Experimental results

[experimental] NaAs2 (298.15 K): standard entropy = 100 J/(mol K)
[experimental] MgBr2 (P-3m1, hexagonal, 298.15 K): standard entropy = 117.15 J/(mol K)
[experimental] Ag3AsS3 (proustite, 298 K): standard entropy = 303.7 J/(mol K)
[experimental] CuO (298 K): standard entropy = 42.68 J/(mol K)
[experimental] Sb2Te3 (trigonal): standard entropy = 234 J/(mol K)
[experimental] BN (298.15 K): standard entropy = 14.81 J/(mol K)
[experimental] Na0.679WO3: standard entropy = 95.27 J/(mol K)
[experimental] Na2HPO4(H2O)12 (monoclinic, 298 K): standard entropy = 636 J/(mol K)
[experimental] Fe3O4 (magnetite, 298 K): standard entropy = 146 J/(mol K)
[experimental] Pb (cubic, 298 K): standard entropy = 65 J/(mol K)
[experimental] BaCl2 (298 K): standard entropy = 124 J/(mol K)
[experimental] CaUO4 (R-3m, rhombohedral, 298.15 K): standard entropy = 121.1 J/(mol K)
[experimental] Be (hcp, 298 K): standard entropy = 9.499 J/(mol K)
[experimental] Ga (298.15 K): standard entropy = 40.838 J/(mol K)
[experimental] Na2SiO3 (298 K): standard entropy = 113.76 J/(mol K)
[experimental] NaF (Fm-3m, rock salt (B1), 298 K): standard entropy = 51.3 J/(mol K)
[experimental] CuSO4(H2O)3 (298 K): standard entropy = 221 J/(mol K)
[experimental] CrO2 (298 K): standard entropy = 51.045 J/(mol K)
[experimental] (UO2)2Cl3 (298 K): standard entropy = 276.1 J/(mol K)
[experimental] ZnCO3 (298.15 K): standard entropy = 82.4 J/(mol K)
[experimental] Sb2S3 (Pnma, D5_8 type, 298 K): standard entropy = 182.1 J/(mol K)
[experimental] BaC2 (298.15 K): standard entropy = 87.9 J/(mol K)
[experimental] PbWO4 (298 K): standard entropy = 168 J/(mol K)
[experimental] TlF (orthorhombic, 298 K): standard entropy = 96 J/(mol K)
[experimental] Ag7Tl3S5 (298 K): standard entropy = 544.2 J/(mol K)
[experimental] Mg3N2 (298 K): standard entropy = 87.86 J/(mol K)
[experimental] KF (298 K): standard entropy = 67 J/(mol K)
[experimental] EuCl3(H2O)6 (298 K): standard entropy = 407 J/(mol K)
[experimental] Cs (298 K): standard entropy = 82.8 J/(mol K)
[experimental] Ho2O3 (cubic): standard entropy = 158 J/(mol K)
[experimental] MgF2 (sellaite, 298 K): standard entropy = 57.2 J/(mol K)
[experimental] GaSe (hexagonal, 298 K): standard entropy = 70.3 J/(mol K)